Al (zero magnetic field, EPT-76 scale) by measurement -> superconducting temperature 1.2 K
BaTi2(Sb0.5Bi0.5)2O (broad transition, entropy-conservation midpoint) by measurement -> superconducting temperature 0.88 K
Nb (film, maximum for 13-26 nm film, ion-beam deposited) by measurement -> superconducting temperature 8 K
La1.8Sr0.2Cu0.98Mn0.02O4 (onset, oxygen content 4-y) by measurement -> superconducting temperature 32 K